Laboratory data

Q: What melting point has been measured for FeCl2?
A: 672 °C.

Task: give the experimental result for SiH4.
Answer: melting point -185 °C

Q: What melting point has been measured for ZnBr2 (orthorhombic)?
A: 394 °C.

Q: What melting point has been measured for ZrN (Fm-3m, NaCl type, at 0.1 MPa)?
A: 2980 °C.

Q: What melting point has been measured for Sb2Se3 (orthorhombic)?
A: 608 °C.

Task: give the experimental result for Li2O (antifluorite).
Answer: melting point 1427 °C

Q: What melting point has been measured for NaBO2?
A: 965 °C.

Q: What melting point has been measured for NpF6?
A: 53 °C.

Q: What melting point has been measured for Na2Ge2Se5 (congruent)?
A: 585 °C.

Task: give the experimental result for Mg2Ni (incongruent (peritectic temperature)).
Answer: melting point 760 °C

Q: What melting point has been measured for SrTe?
A: 1490 °C.

Q: What melting point has been measured for Ti3O5 (α)?
A: 1850 °C.

Q: What melting point has been measured for Ba2NaNb5O15 (congruent)?
A: 1437 °C.

Task: give the experimental result for ClF2Sb2F11.
Answer: melting point 11 °C

Q: What melting point has been measured for Zr5Si3 (P63/mcm, Mn5Si3 type, congruent)?
A: 2250 °C.

Q: What melting point has been measured for GaP?
A: 1455 °C.

Task: give the experimental result for SrZrO3.
Answer: melting point 2700 °C

Q: What melting point has been measured for As2O3?
A: 280 °C.

Q: What melting point has been measured for LaI3 (Cmcm, PuBr3 type)?
A: 778 °C.

Task: give the experimental result for Zr6Si5.
Answer: melting point 2249 °C

Q: What melting point has been measured for KTiCl3 (congruent)?
A: 762 °C.

Q: What melting point has been measured for SF4?
A: -124 °C.

Task: give the experimental result for Al2S3 (B4 type).
Answer: melting point 1130 °C

Task: give the experimental result for GaAs (cubic).
Answer: melting point 1239 °C